Fe2SiO4 (298 K) | measured | standard entropy 35 cal/(mol K)
NbC0.996 (S(298.15 K) - S(0 K), zero-point entropy not included, 298.15 K) | measured | standard entropy 8.5 cal/(mol K)
Fe5Al2Si3O10(OH)8 (daphnite (chamosite), 298 K) | measured | standard entropy 140 cal/(mol K)
K (Im-3m, bcc) | measured | standard entropy 15 cal/(mol K)
K2Si2O5 (298 K) | measured | standard entropy 44 cal/(mol K)
Mg5(OH)2(CO3)4(H2O)4 (hydromagnesite) | measured | standard entropy 129 cal/(mol K)
UN1.59 (298 K) | measured | standard entropy 16 cal/(mol K)
SnSe2 (derived from dissociation pressure at 360-600 C, 298 K) | measured | standard entropy 28 cal/(mol K)
I2 (298 K) | measured | standard entropy 28 cal/(mol K)
UN (298 K) | measured | standard entropy 15 cal/(mol K)
HfF4 (monoclinic, 298 K) | measured | standard entropy 27 cal/(mol K)
Ti2O3 (II, 298 K) | measured | standard entropy 19 cal/(mol K)
Cd (α, 298 K) | measured | standard entropy 12 cal/(mol K)
Pr2O3 (La2O3 type, 298 K) | measured | standard entropy 38 cal/(mol K)
KCl (sylvite, 298 K) | measured | standard entropy 20 cal/(mol K)
Li2Si2O5 (298 K) | measured | standard entropy 30 cal/(mol K)
FeSO4(H2O)7 (melanterite) | measured | standard entropy 98 cal/(mol K)
SnSO4 (298 K) | measured | standard entropy 33 cal/(mol K)
V2O3 (298 K) | measured | standard entropy 24 cal/(mol K)
SrH2 (298.15 K) | measured | standard entropy 12 cal/(mol K)
Ca2P2O7 (298 K) | measured | standard entropy 45 cal/(mol K)
CrF3 (298 K) | measured | standard entropy 22 cal/(mol K)
CrCl2 (298 K) | measured | standard entropy 27 cal/(mol K)
Nd2O3 (measured from 5 K, estimated entropy below, 298.15 K) | measured | standard entropy 38 cal/(mol K)